Experimental results

GaN (P63mc, wurtzite) by measurement -> electron mobility 800 cm²/(V s)
ZnO (film, 7.9e+20 carriers per cm³, F and Ga co-doped, 2 and 3 wt.% in source pellet, deposited at 350 C, Hall) by measurement -> electron mobility 38 cm²/(V s)
Hg0.78Cd0.22Te (film, 9e+14 carriers per cm³, n-type, Hg-annealed epilayer, Hall, 77 K) by measurement -> electron mobility 90000 cm²/(V s)
SiC (P63mc, 1e+16 carriers per cm³, 6H, n-type, donor doping 1e16 cm-3, in the basal plane, 300 K) by measurement -> electron mobility 400 cm²/(V s)
Ag2Se (P212121, β, orthorhombic, 300 K) by measurement -> electron mobility 3000 cm²/(V s)
GaAs (bulk, 300 K) by measurement -> electron mobility 8900 cm²/(V s)
InP (film, 9e+14 carriers per cm³, undoped n-type OMVPE layer, Hall, 77 K) by measurement -> electron mobility 85000 cm²/(V s)
TiO2 (tetragonal, along c, 300 K) by measurement -> electron mobility 1 cm²/(V s)
Si (intrinsic, low impurity concentration, 300 K) by measurement -> electron mobility 1700 cm²/(V s)
GaP (F-43m, 1e+19 carriers per cm³, zincblende, approximate, doping about 1e19 cm-3, 300 K) by measurement -> electron mobility 95 cm²/(V s)
InSb (F-43m, zincblende) by measurement -> electron mobility 57000 cm²/(V s)
InAs (lightly doped, 298 K) by measurement -> electron mobility 30000 cm²/(V s)
TiO2 (P42/mnm, rutile, along c) by measurement -> electron mobility 0.57 cm²/(V s)
GaAs (semi-insulating, undoped, Hall, 420 K) by measurement -> electron mobility 3000 cm²/(V s)
AgBr (drift, 298 K) by measurement -> electron mobility 70 cm²/(V s)
AlN (film, 7.3e+14 carriers per cm³, n-type, Si-doped 3.5e17 cm-3, 300 K) by measurement -> electron mobility 426 cm²/(V s)
SiC (4H) by measurement -> electron mobility 1020 cm²/(V s)
SnO2 (low-conductivity CVT-grown sample, Hall, 298 K) by measurement -> electron mobility 260 cm²/(V s)
CuInS2 (3e+16 carriers per cm³, n-type, annealed under S or Se deficiency) by measurement -> electron mobility 200 cm²/(V s)
ZnS (F-43m, zincblende) by measurement -> electron mobility 230 cm²/(V s)
Si (weak doping limit, 300 K) by measurement -> electron mobility 1350 cm²/(V s)
ZnO (film, 1.3e+21 carriers per cm³, Al-doped, APCVD film) by measurement -> electron mobility 34 cm²/(V s)
TiO2 (n-type, lightly Nb-doped, 298 K) by measurement -> electron mobility 0.1 cm²/(V s)
AlN (film, n-type, Si-doped homoepilayer, 220 K) by measurement -> electron mobility 730 cm²/(V s)
Pb0.95Gd0.05Te (4e+19 carriers per cm³, n-type, liquid helium temperature, Hall, 4.2 K) by measurement -> electron mobility 11000 cm²/(V s)
SiC (α, purest material, drift, 300 K) by measurement -> electron mobility 400 cm²/(V s)
CdS (low carrier density, Hall, 300 K) by measurement -> electron mobility 340 cm²/(V s)
GaN (P63mc, film, 1.1e+17 carriers per cm³, wurtzite, n-type, 3 um epilayer on c-axis sapphire, AlN buffer, Hall, 300 K) by measurement -> electron mobility 324 cm²/(V s)
ZnO (film, 3.1e+19 carriers per cm³, n-type, as-deposited by ALD on GaAs, Hall) by measurement -> electron mobility 16 cm²/(V s)
PbSe by measurement -> electron mobility 900 cm²/(V s)
InN (film, 5.5e+16 carriers per cm³, n-type, reactive-ion sputtered, Hall) by measurement -> electron mobility 2700 cm²/(V s)
GaAs (3.8e+17 carriers per cm³, n-type, Te-doped, Hall, 77 K) by measurement -> electron mobility 3410 cm²/(V s)